Measurements on Bi2Sr2CuO6 (orthorhombic, unspecified oxygen excess delta) yield a unit cell of a = 5.361 Å, b = 5.37 Å, c = 24.369 Å.

Measurements on Sn17.1In6.9As20.58I8 (clathrate-I) yield a unit cell of a = 11.259 Å.

By experiment, one obtains for CuPb4(SeO3)3(OH)Cl3 (triclinic) a unit cell of a = 8.29 Å, b = 10.588 Å, c = 13.587 Å.

Measurements on CaMo6Se8 (R-3, rhombohedral, hexagonal axes) yield a unit cell of a = 9.5 Å, c = 11.83 Å.

By experiment, one obtains for PbWO4 (PbWO4-III, monoclinic, high-pressure phase) a unit cell of a = 12.709 Å, b = 7.048 Å, c = 7.348 Å.

Measurements on TiB2 (ceramic, 298 K) yield a unit cell of a = 3.032 Å, c = 3.231 Å.

By experiment, one obtains for Ca10(PO4)6F2 (apatite) a unit cell of a = 9.352 Å.

Measurements on Ge(TeO3)2 (monoclinic) yield a unit cell of a = 5.22 Å, b = 6.973 Å, c = 7.325 Å.

By experiment, one obtains for CeHg3 (P63/mmc, Ni3Sn type) a unit cell of a = 6.755 Å, c = 4.957 Å.

Measurements on Zr(IO3)4 (P4/n) yield a unit cell of a = 8.38 Å, c = 7.49 Å.

By experiment, one obtains for Tm3Ni7B2 (P63/mmc, 298 K) a unit cell of a = 5.007 Å.

By experiment, one obtains for DyAl2 a unit cell of a = 7.83 Å.

By experiment, one obtains for Mn1.02CoGe0.98 (P63/mmc, powder, Ni2In type, 298 K) a unit cell of a = 4.092 Å, c = 5.319 Å.

By experiment, one obtains for VOBr (300 K) a unit cell of a = 3.778 Å, b = 8.411 Å, c = 3.405 Å.

Measurements on RbVF4(H2O)2 (B2/b setting, unique axis c, 298 K) yield a unit cell of a = 11.921 Å, b = 9.114 Å, c = 6.343 Å.

Measurements on Ni21Sb2B6 (Fm-3m, Cr23C6 type (tau)) yield a unit cell of a = 10.598 Å.

By experiment, one obtains for Co2Ta (Fd-3m, C15) a unit cell of a = 6.752 Å.

Measurements on Y2Fe17 yield a unit cell of a = 8.476 Å, c = 8.256 Å.

By experiment, one obtains for LiV2O4 (spinel) a unit cell of a = 8.22 Å.

Measurements on Na5H3(SeO4)4(H2O)2 (triclinic cell) yield a unit cell of a = 9.957 Å, b = 7.254 Å, c = 5.954 Å.

Measurements on Th0.21Pd0.79 (Pm-3m, powder, L1_2 (Cu3Au type)) yield a unit cell of a = 4.119 Å.

Measurements on NiF2(H2O)4 yield a unit cell of b = 12.482 Å.

Measurements on LiH (Fm-3m, rock-salt, natural lithium, 298 K) yield a unit cell of a = 4.083 Å.

Measurements on H3Co(CN)6 (trigonal) yield a unit cell of a = 6.43 Å, c = 5.7 Å.